| compound | melting point [°C], measured |
|---|---|
| Al2O3 (R-3c, sapphire, Ti-doped) | 2050 |
| SrF2 | 1447 |
| KAlSi3O8 (potassium feldspar, incongruent, onset, to leucite and silica-rich melt) | 1150 |
| CF4 | -185 |
| LaC2 | 2356 |
| Ca12Al14O33 (stabilized by water vapour, nearly anhydrous at melting) | 1392 |
| MoO3 | 801 |
| PbWO4 (stolzite) | 1123 |
| PuAl2 | 1480 |
| Cs3GaF6 | 850 |
| Ni3Al (incongruent) | 1395 |
| Mg12Ce | 616 |
| AgBr | 432 |
| Ca12Al14O33 (cubic, incongruent, in dried air) | 1374 |
| Pb8O2(SO4)(Si4O13) (monoclinic) | 785 |
| CsAlCl4 (congruent) | 377 |